Measured properties

By experiment, one obtains for LiNH2 (tetragonal, shorter of two inequivalent N-H bonds, for N-H) a bond length of 0.942 Å.

By experiment, one obtains for EuSe (Fm-3m, NaCl type (B1), for Eu-Se) a bond length of 3.092 Å.

Measurements on TcOF4 (terminal oxygen, opposite the longer bridging Tc-F bond, for Tc-O) yield a bond length of 1.66 Å.

By experiment, one obtains for ZrO2 (tetragonal, shorter of two Zr-O shells; crystallised in annealed Fe-Zr-B nanocomposite; preliminary analysis, for Zr-O) a bond length of 2.11 Å.

By experiment, one obtains for SiO2 (P42/mnm, stishovite, average, sixfold-coordinated Si, for Si-O) a bond length of 1.78 Å.

By experiment, one obtains for CaS (for Ca-S) a bond length of 2.84 Å.

By experiment, one obtains for La2O2S2 (Cmce, for La-S) a bond length of 3.165 Å.

Measurements on Ca19MgNa2(PO4)14 (R3c, powder, mean over 8-coordinated Ca1 site, for Ca-O) yield a bond length of 2.5244 Å.

Measurements on Bi0.34Ca2.66Fe3.67V1.33O12 (Ia-3d, garnet, dodecahedral mixed site average, longer of two distances, for (Bi,Ca)-O) yield a bond length of 2.53 Å.

By experiment, one obtains for RbF (for Rb-F) a bond length of 2.8 Å.

Measurements on LaB4 (P4/mbm, UB4 type, B(3)-B(3)', within octahedron, for B-B) yield a bond length of 1.85 Å.

By experiment, one obtains for Ir (Fm-3m, fcc, for Ir-Ir, 298 K) a bond length of 2.71 Å.